Experimental results

| compound | ferroelectric Curie temperature [°C], measured |
|---|---|
| NaH3(SeO3)2 (α to β transition, second-order close to first-order) | -78.6 |
| Ba0.25Pb0.25Sr0.5TiO3 (film, perovskite, PLD film on Pt/Si, diffuse relaxor-like transition) | 7 |
| Pb0.5Ba0.5Nb2O6 (ceramic) | 315 |
| PbTiO3 (perovskite, approximate) | 500 |
| BaTiO3 (ceramic, dense nanostructured ceramic, 99.5 nm grains) | 108 |
| PbTiO3 (perovskite, cubic Pm-3m to tetragonal P4mm) | 490 |
| Ba0.35Pb0.65ZrO3 (ceramic) | 0 |
| PbZr0.3664Ti0.400Nb0.0764Ni0.0979W0.0597O3 (ceramic, perovskite) | 238 |
| Ba0.7Bi0.15Na0.15TiO3 (ceramic) | 112 |
| Bi0.5Na0.5TiO3 (ceramic, perovskite) | 315 |
| Pb(Mg0.3333Nb0.6667)0.9Ti0.1O3 (ceramic, relaxor, diffuse transition) | 40 |
| LiTaO3 (rhombohedral) | 660 |
| CaBi2Ta2O9 (bismuth layer-structured, approximate value) | 900 |
| Pb0.5Bi0.5Ti0.5Sc0.15Fe0.35O3 (ceramic) | 451 |
| K0.44Na0.52Li0.04Nb0.86Ta0.10Sb0.04O3 (ceramic, <100> oriented ceramic) | 253 |
| KTa0.65Nb0.35O3 | 10 |
| KTa0.65Nb0.35O3 | 15 |
| PbZr0.62Ti0.38O3 (ceramic, sintered in oxygen) | 364 |
| LiTaO3 (ceramic, calcined, stoichiometric composition, approximate) | 660 |
| K0.5Bi0.5TiO3 (ceramic, tetragonal perovskite, relaxor, permittivity maximum at 10 kHz, undoped) | 368 |
| PbTiO3 (film, sputtered film, from permittivity peak) | 490 |
| BaTiO3 (ceramic, approximate) | 130 |
| BaTiO3 (tetragonal to cubic perovskite) | 120 |
| Ba0.75Bi0.125K0.125TiO3 (ceramic, perovskite) | 172 |
| Sr5BiTi3Nb7O30 | 10 |
| KIO3 (triclinic, upper limit of ferroelectric range) | 212 |
| Ba4Na2Nb10O30 (tungsten bronze, quenched from 1300 C) | 552 |
| LiTaO3 (trigonal) | 720 |
| Pb(Zr0.55Ti0.45)O3 (ceramic, sol-gel) | 393 |
| Pb0.93La0.07(Zr0.65Ti0.35)0.9825O3 (film, polycrystalline sputtered film on SiO2, nominal composition) | 170 |
| Pb0.66Bi0.34Ti0.66Sc0.34O3 (ceramic, perovskite) | 460 |
| BaTiO3 (approximate value) | 130 |